Measurements on ZnO2 (Pa-3, pyrite type, for O-O) yield a bond length of 1.48 Å.
By experiment, one obtains for CaAl2Si2O8 (P-1, anorthite, mean of T1mzi site, for Si-O) a bond length of 1.626 Å.
By experiment, one obtains for Mg3Si4O10(OH)2 (talc, mean of tetrahedron, site Si1, for Si-O) a bond length of 1.623 Å.
Measurements on CeLi2P2 (P-3m1, anti-Ce2O2S (La2O3) type, for Li-P) yield a bond length of 2.44 Å.
Measurements on Sm2(OH)4SO4(H2O)2 (powder, shortest rare earth-hydroxyl oxygen distance, for Sm-O) yield a bond length of 2.338 Å.
Measurements on Cu3PS2.36Se1.64 (P to mixed chalcogen site 1, for P-(S,Se)) yield a bond length of 2.136 Å.
Measurements on Al2SiO5 (P-1, kyanite, average over fourth Al site, for Al-O) yield a bond length of 1.896 Å.
Measurements on Yb3Al5O12 (Ia-3d, garnet, tetrahedral site, for Al-O) yield a bond length of 1.762 Å.
By experiment, one obtains for CoO (powder, zincblende/wurtzite, approximate, diffuse X-ray pattern, for Co-O) a bond length of 1.97 Å.
By experiment, one obtains for La (P63/mmc, hcp, for La-La) a bond length of 3.72 Å.
Measurements on FeO (Fm-3m, rock-salt (wustite), iron-deficient, for Fe-O) yield a bond length of 2.15 Å.
Measurements on SrVO2.93 (Pm-3m, cubic perovskite, for Sr-O) yield a bond length of 2.71 Å.
By experiment, one obtains for KCaAl2F9 (mean, 6-coordinate Ca1 site, for Ca-F) a bond length of 2.302 Å.
By experiment, one obtains for ZnS (for Zn-S) a bond length of 2.33 Å.
By experiment, one obtains for TmOI (P4/nmm, PbFCl type, for Tm-O) a bond length of 2.256 Å.
By experiment, one obtains for NbO2 (I41/a, low-temperature tetragonal, distorted rutile superstructure, short distance in Nb-Nb doublet, for Nb-Nb, 298 K) a bond length of 2.74 Å.